Reported measurements

When (HfO2)0.408(Al2O3)0.592 (film on (-201) Ga2O3, with Ga2O3) is measured, the size of the valence band offset is 0.19 eV.

When HfO2 (film, with Si, Si's edge is higher) is measured, the size of the valence band offset is 3.1 eV.